[measured] Sb (R-3m, at 580 nm, antimony, rhombohedral, R1, lower of two polarisations): reflectance = 69 %
[measured] Cu3(CO3)2(OH)2 (at 400 nm, azurite, mean over grain orientations, in air, unpolarised): reflectance = 9.9 %
[measured] Ag (film, at 600 nm, freshly evaporated): reflectance = 98.6 %
[measured] Ag2Se (P212121, at 580 nm, naumannite, R1, minimum for anisotropic section): reflectance = 33.8 %
[measured] Rh (film, at 1000 nm, fresh thick layer): reflectance = 84.2 %
[measured] Cu3AsS4 (enargite, white light, natural mineral, mean value): reflectance = 26.5 %
[measured] Ag (film, at 400 nm, freshly evaporated opaque coating): reflectance = 89 %
[measured] Cr (at 124 nm): reflectance = 12 %
[measured] Au (at 1064 nm, polished surface): reflectance = 98 %
[measured] Cu3AsS4 (enargite, white light (3050 K source), relative to pyrite 54.5%, mean over orientations, 298 K): reflectance = 26.5 %
[measured] CaWO4 (scheelite, white light, natural mineral, mean value): reflectance = 10 %
[measured] Pt (at 589 nm, bulk): reflectance = 70.1 %
[measured] Si (at 357 nm, polished surface): reflectance = 60 %
[measured] NiTeSe (P-3m1, at 400 nm, kitkaite, R1, lower of the anisotropic pair): reflectance = 45.8 %
[measured] Ag4MnSb2S6 (P21/c, at 700 nm, samsonite, R1, lower value of anisotropic polished section): reflectance = 25.6 %
[measured] Ge (at 60000 nm): reflectance = 37 %